compound & method & unit cell \\
\hline
Sb (grey, rhombohedral) & experiment & a = 4.308 Å \\
TmNiAl (P-62m, ZrNiAl type) & experiment & a = 6.962 Å, c = 3.775 Å \\
NbN0.79 (γ, tetragonal) & experiment & a = 4.386 Å, c = 4.335 Å \\
Na5Hg2 (hexagonal) & experiment & a = 9.39 Å, c = 53.1 Å \\
Pb24Mg9(Si9AlO28)(SiO4)(BO3)(CO3)10(OH)14O4 (roymillerite) & experiment & a = 9.315 Å, b = 9.316 Å, c = 26.463 Å \\
BaZrS3 (orthorhombic) & experiment & a = 7.06 Å \\
CuS (covellite) & experiment & a = 3.8 Å, c = 16.36 Å \\
B13C2 (rhombohedral) & experiment & a = 5.67 Å, c = 12.19 Å \\
Y0.5Nd0.5SrBaCu3O6.94 (polycrystal, orthorhombic perovskite, oxygen-annealed only) & experiment & a = 3.82 Å, b = 3.85 Å, c = 11.56 Å \\
Bi2Sr2CaCu2O8 (Bi-2212) & experiment & a = 5.4 Å, b = 5.41 Å, c = 30.9 Å \\
Ag7TaS6 (powder, argyrodite-type, phase II (monoclinic), low-temperature phase, below about 280 K) & experiment & a = 7.45 Å, b = 7.4 Å, c = 10.54 Å \\
Cu1.5Mo6S6Br2 (hexagonal axes) & experiment & a = 9.6 Å, c = 10.34 Å \\
Zr0.8007Yb0.1993O1.90035 (Fm-3m, fluorite) & experiment & a = 5.134 Å \\
VO2 (P42/mnm, tetragonal VO2(R), above the 68 C transition) & experiment & a = 4.554 Å, c = 2.856 Å \\
Mg1.8Fe0.4Ti0.8O4 (Fd-3m, spinel, slowly cooled sample) & experiment & a = 8.436 Å \\
CaCdNaYF8 (Fm-3m, fluorite, metal atoms statistically distributed) & experiment & a = 5.432 Å \\
V0.85Al0.15 (bcc, 298 K) & experiment & a = 3.044 Å \\
NdFe11TiC (I4/mmm, ThMn12 type) & experiment & a = 8.62 Å, c = 4.82 Å \\
Ba3Ga4Sb5 (orthorhombic) & experiment & a = 13.248 Å, b = 4.508 Å, c = 24.374 Å \\
Li3PaO4 (tetragonal) & experiment & a = 4.52 Å, c = 8.48 Å \\
Ca0.875Mn0.125CO3 (R-3c, G0_1 (calcite type)) & experiment & a = 4.96 Å, c = 16.85 Å \\
K0.3Na0.7NbO3 (monoclinic perovskite, 273 K) & experiment & a = 5.643 Å, b = 3.932 Å, c = 5.613 Å \\
SmGaSb2 (orthorhombic) & experiment & a = 4.309 Å, b = 22.093 Å, c = 4.332 Å \\
BaZr0.5Ce0.3Y0.2O3 (powder, cubic perovskite, oxygen-deficient (O3-delta), 298 K) & experiment & a = 4.307 Å \\
SrPdGe3 (I4mm, powder, BaNiSn3 type) & experiment & a = 4.468 Å, c = 10.286 Å \\
In4(P2S6)3 (high-temperature rhombohedral, hexagonal setting) & experiment & a = 6.1 Å, c = 19.54 Å \\
HfTe3 (monoclinic, first setting, unique axis c along chains) & experiment & a = 5.879 Å, b = 10.056 Å, c = 3.902 Å \\
TaSe2 (R3m, 6R) & experiment & a = 3.456 Å \\
Pu (Fm-3m, δ, fcc A1, 623 K) & experiment & a = 4.636 Å \\
CeCo1.33Sn4.33 (PrRh1.33Sn4.33 type) & experiment & a = 9.594 Å \\
Ta3As (Ta3As type, nonstandard B2/b setting, unique axis c, gamma 90.572 deg) & experiment & a = 14.677 Å, b = 14.55 Å, c = 5.095 Å \\
Co(NH3)4(H2O)2Co(CN)6 (S6_1) & experiment & a = 10.44 Å, c = 11.03 Å \\